Laboratory data

Researchers measured Si3N4 (ceramic, typical structural ceramic, 293 to 673 K) and found that its linear thermal expansion coefficient is 3.2 10⁻⁶/K.

Researchers measured InP (F-43m, zincblende, 300 K) and found that its linear thermal expansion coefficient is 4.75 10⁻⁶/K.

When TaVO5 (orthorhombic, 298 K) is measured, the linear thermal expansion coefficient is -4.4 10⁻⁶/K.

Researchers measured TiAl (P4/mmm, L10) and found that its linear thermal expansion coefficient is 11.7 10⁻⁶/K.

Researchers measured B4C (ceramic, hot pressed, typical value) and found that its linear thermal expansion coefficient is 5.6 10⁻⁶/K.

When Si3N4 (P31c, α, along a, 273 to 773 K) is measured, the linear thermal expansion coefficient is 2.72 10⁻⁶/K.

When AlN (ceramic, technical ceramic) is measured, the linear thermal expansion coefficient is 5 10⁻⁶/K.

When ScBO3 (R-3c, calcite type, in the basal plane, 298 K) is measured, the linear thermal expansion coefficient is 1.24 10⁻⁶/K.

Researchers measured In0.53Ga0.47As (film, mean of five measurements) and found that its linear thermal expansion coefficient is 5.692 10⁻⁶/K.

Researchers measured Y3Al5O12 (Ia-3d, 1 at% Nd-doped, 273 to 523 K) and found that its linear thermal expansion coefficient is 7.7 10⁻⁶/K.

Researchers measured AlN (ceramic, mean up to this temperature) and found that its linear thermal expansion coefficient is 5.5 10⁻⁶/K.

Researchers measured TiO2 (P42/mnm, rutile, along a) and found that its linear thermal expansion coefficient is 7.1 10⁻⁶/K.

When GaAs (approximate, semi-insulating) is measured, the linear thermal expansion coefficient is 6 10⁻⁶/K.

Researchers measured ZrSiO4 (I41/amd, zircon, mean, approximate, 298 to 1673 K) and found that its linear thermal expansion coefficient is 4.5 10⁻⁶/K.

Researchers measured Cu0.92Sn0.08 (293 K) and found that its linear thermal expansion coefficient is 19.31 10⁻⁶/K.

Researchers measured Ge (diamond, 298 K) and found that its linear thermal expansion coefficient is 5.5 10⁻⁶/K.